Values from experiment

Q: What diffusion prefactor D0 has been measured for Co0.0003Ni0.9997 (polycrystal, contains 0.1-0.2% Mg, for Co, 1423 to 1663 K)?
A: 1.11 cm²/s.

Q: What diffusion prefactor D0 has been measured for Fe0.8959Mn0.1041 (polycrystal, for Fe, 1263 to 1573 K)?
A: 0.35 cm²/s.

Q: What diffusion prefactor D0 has been measured for Al2O3 (for Cr)?
A: 0.00258 cm²/s.

Task: give the experimental result for Al0.30Ga0.70As (for Si).
Answer: diffusion prefactor D0 4e-08 cm²/s

Task: give the experimental result for Sn (for Sb, along c, 463 to 499 K).
Answer: diffusion prefactor D0 71 cm²/s

Q: What diffusion prefactor D0 has been measured for Al (chemical diffusion from 5.51 at.% Mg alloy, for Mg, 686 to 850 K)?
A: 0.12 cm²/s.

Q: What diffusion prefactor D0 has been measured for Ti (Im-3m, β, for Mn, 1673 to 1923 K)?
A: 0.059 cm²/s.

Q: What diffusion prefactor D0 has been measured for Ge (interstitial component, for Cu, 623 to 1023 K)?
A: 0.004 cm²/s.

Task: give the experimental result for Fe (for H, 1173 to 1673 K).
Answer: diffusion prefactor D0 0.011 cm²/s

Q: What diffusion prefactor D0 has been measured for SiO2 (amorphous, film, for As)?
A: 250 cm²/s.

Q: What diffusion prefactor D0 has been measured for Fe (α, for Cu)?
A: 0.47 cm²/s.

Task: give the experimental result for Zr (α, for H).
Answer: diffusion prefactor D0 0.00773 cm²/s